Experiments find that Rb2KC60 (powder, fcc, nominal composition, sample 1) has a superconducting temperature of 24 K.
Experiments find that Ba2ErCu3O7 (one rounded value for the whole rare-earth series) has a superconducting temperature of 90 K.
Experiment gives K3C60 (Fm-3m, fcc) a superconducting temperature of 20 K.
Experiments find that Bi2Pb0.3Sr2Ca2Cu3O10.2347 (ceramic, Bi-2223, nominal composition, sample also contains Bi-2212) has a superconducting temperature of 112 K.
Experiment gives Y2C3 (I-43d, polycrystal, Pu2C3 type, medium-Tc phase, high-pressure synthesized) a superconducting temperature of 14 K.
Experiment gives UPd2Al3 (hexagonal) a superconducting temperature of 2 K.
Experiments find that Bi2Sr2Ca2Cu3O10 (maximum Tc, optimal doping) has a superconducting temperature of 107 K.
Experiment gives Pb (film, thin film) a superconducting temperature of 7.5 K.
Experiment gives La2CuO4.06 (polycrystal, approximate; oxygen-rich phase within miscibility gap, oxygen content approximate) a superconducting temperature of 32 K.
Experiments find that Mo0.25U0.75 (γ-U) has a superconducting temperature of 1.9 K.
Experiments find that Yb2Ba4Cu7O15 (Cmmm, 247, maximum Tc; O15-delta) has a superconducting temperature of 86 K.
Experiments find that AuIn2 (mean of repeated cooldowns) has a superconducting temperature of 0.2 K.